Values from experiment

formula & method & density [g/cm³] \\
\hline
Mn (Fm-3m, γ, face-centered cubic, 1373 K) & experiment & 6.37 \\
MgFe(SO4)2(OH)(H2O)7 (P21/c, botryogen) & experiment & 2.14 \\
Pt0.826Rh0.174 (polycrystal, melted, annealed, Pt-10 wt% Rh, 298 K) & experiment & 20 \\
TeO2 (paratellurite, 298 K) & experiment & 5.99 \\
KAlSi3O8 (adularia, typical value for natural gem material) & experiment & 2.56 \\
O3 (solid) & experiment & 1.73 \\
Ge2Bi2Te5 (trigonal, from X-ray cell, 87 K) & experiment & 7.28 \\
UO3 (δ) & experiment & 6.67 \\